Measured properties

As measured, Co (2p3/2, relative to Fermi level, for Co) is found to have a core-level binding energy of 778.1 eV.
TiO (Ti 2p3/2, for Ti) was studied experimentally, and its core-level binding energy equals 455.3 eV.
CaO (1s, bulk oxide peak, oxide grown on metal, for O) was studied experimentally, and its core-level binding energy equals 528.8 eV.
GeO2 (amorphous, O 1s, for O) was studied experimentally, and its core-level binding energy equals 531.8 eV.
As measured, SOF2 (2p, solid state, for S) is found to have a core-level binding energy of 170.2 eV.
NaI (Na 1s, for Na) was studied experimentally, and its core-level binding energy equals 1071.4 eV.
ZrH1.6 (4p3/2, for Zr) was studied experimentally, and its core-level binding energy equals 28.1 eV.
Th (5d5/2, for Th) was studied experimentally, and its core-level binding energy equals 85 eV.
As measured, TiO2 (P42/mnm, rutile, 1s, lattice oxygen component, natural V-bearing rutile, for O) is found to have a core-level binding energy of 530.3 eV.
In0.44Sn0.03O0.53 (film, O 1s, component from O bound to In, sputter-cleaned, for O) was studied experimentally, and its core-level binding energy equals 530 eV.
As measured, Dy (4d3/2, for Dy) is found to have a core-level binding energy of 158 eV.
As measured, Sb (3d5/2, for Sb) is found to have a core-level binding energy of 528.3 eV.
Al2O3 (2p, for Al) was studied experimentally, and its core-level binding energy equals 74.39 eV.
Pd (4s, weak peak, relative to Fermi level, for Pd) was studied experimentally, and its core-level binding energy equals 88 eV.
As measured, SiO2 (amorphous, film, O 1s, thermal oxide under thin Ca layer, after 180 C anneal, for O) is found to have a core-level binding energy of 533.1 eV.
Fe4(P2O7)3 (P 2p, C 1s reference 285 eV, for P) was studied experimentally, and its core-level binding energy equals 133.7 eV.
Li2Si2O5 (amorphous, Li 1s, un-nucleated glass, C 1s at 284.8 eV, for Li) was studied experimentally, and its core-level binding energy equals 55.11 eV.
As measured, Bi2MoO6 (4f7/2, for Bi) is found to have a core-level binding energy of 159 eV.
Ho(IO3)3 (4d5/2, for Ho) was studied experimentally, and its core-level binding energy equals 165.4 eV.
Al (Al 2p, clean reference sample, for Al) was studied experimentally, and its core-level binding energy equals 72.9 eV.
Au (4f7/2, Ni Fermi edge zero, for Au) was studied experimentally, and its core-level binding energy equals 84 eV.
PrH2.1 (5p3/2, for Pr) was studied experimentally, and its core-level binding energy equals 19 eV.
As measured, KNO3 (1s, for O) is found to have a core-level binding energy of 532.7 eV.
As measured, LiSO2F (film, 1s, component of mixed surface layer on Li, LiPF6 electrolyte, for O) is found to have a core-level binding energy of 534.3 eV.